Laboratory data

I (orthorhombic, A14, 293 K) | experimental | unit cell a = 4.79 Å, b = 7.27 Å, c = 9.79 Å
Na2SO4 (P63/mmc, metathenardite, high-temperature phase) | experimental | unit cell a = 5.33 Å, c = 7.13 Å
MnS (F-43m, zincblende, red form) | experimental | unit cell a = 5.61 Å
Ca4B4(BO4)(SiO4)3(OH)3(H2O) (bakerite) | experimental | unit cell a = 4.82 Å, b = 7.6 Å, c = 9.6 Å
ZrCl (rhombohedral) | experimental | unit cell a = 3.42 Å
La3.266Mn1.1S6 (rhombohedral, hexagonal axes) | experimental | unit cell a = 14.08 Å, c = 21.8 Å
Tl2GeS3 (triclinic) | experimental | unit cell b = 6.84 Å
La0.95Sr0.05TiO3 (powder, orthorhombic perovskite, Pbnm, 298 K) | experimental | unit cell a = 5.58 Å, b = 5.58 Å, c = 7.89 Å